## GaP (low temperature)
Experimental results
smallest direct gap: 2.9 eV

## AlSb (F-43m, zincblende, 0 K)
Experimental results
smallest direct gap: 2.39 eV

## SnS (orthorhombic, bulk)
Experimental results
smallest direct gap: 1.3 eV

## Si (Γ25'v to Γ15c)
Experimental results
smallest direct gap: 3.4 eV

## GaP (extrapolated to 0 K, photoconductivity, 0 K)
Experimental results
smallest direct gap: 2.9 eV

## ZnIn2Te4 (I-4, reflectivity)
Experimental results
smallest direct gap: 1.87 eV

## GaP0.8As0.2 (polycrystal, 1e+17 carriers per cm³, electroreflectance, 300 K)
Experimental results
smallest direct gap: 2.44 eV

## SnS (film, crystalline, spray deposited)
Experimental results
smallest direct gap: 1.32 eV

## CdO (degenerate n-type, electron density 1 to 4 x 10^19 cm-3, photoelectrochemical quantum yield)
Experimental results
smallest direct gap: 2.06 eV

## CdIn2S4 (photovoltaic effect, 77 K)
Experimental results
smallest direct gap: 2.65 eV

## CdGa2Se4 (I-4, thiogallate, allowed transition, optical, 300 K)
Experimental results
smallest direct gap: 2.32 eV

## GaP (F-43m, zincblende, E0 transition, low temperature, optical spectra)
Experimental results
smallest direct gap: 2.87 eV

## GaP (F-43m, zincblende, Γ15v to Γ1c)
Experimental results
smallest direct gap: 2.8 eV

## ZnFe2O4 (Fd-3m, spinel, optical)
Experimental results
smallest direct gap: 2.3 eV

## SnSe (bulk)
Experimental results
smallest direct gap: 1.3 eV

## Ag3AsS3 (R3c, proustite, E parallel to c, along c, 298 K)
Experimental results
smallest direct gap: 2.23 eV

## AlP (F-43m, zincblende, 300 K)
Experimental results
smallest direct gap: 3.58 eV

## B (amorphous, film, onset of direct absorption, tentative assignment, 0.37 um film, optical absorption, 298 K)
Experimental results
smallest direct gap: 2.08 eV

## AgCl
Experimental results
smallest direct gap: 5.15 eV

## GaSe (298 K)
Experimental results
smallest direct gap: 2.02 eV

## BiOI (optical absorption, 298 K)
Experimental results
smallest direct gap: 1.94 eV

## AlAs (film, electroreflectance, 300 K)
Experimental results
smallest direct gap: 2.93 eV

## FeSi2 (film, β, approximate, epitaxial on Si(111), optical absorption)
Experimental results
smallest direct gap: 0.86 eV

## C (Fd-3m, diamond, type IIa, optical, 300 K)
Experimental results
smallest direct gap: 7.4 eV